Experimental results

According to lab measurements, K (limit T to 0 K, calorimetric) has a Debye temperature of 91 K.
According to lab measurements, Hg (solid, Debye fit where cv is half the Dulong-Petit value, calorimetric) has a Debye temperature of 100 K.
According to lab measurements, Th (from measurements near half the Debye temperature) has a Debye temperature of 140 K.
In the laboratory, Ni (approximate, fit to specific heat, calorimetric) shows a Debye temperature of 375 K.
In the laboratory, Li (elastic, 298 K) shows a Debye temperature of 312 K.
In the laboratory, Zr (hexagonal, mean value) shows a Debye temperature of 250 K.
According to lab measurements, Ar (solid, from data near half the Debye temperature, calorimetric) has a Debye temperature of 90 K.
According to lab measurements, La (chosen to fit specific heat at 100-300 K, calorimetric, 100 to 300 K) has a Debye temperature of 150 K.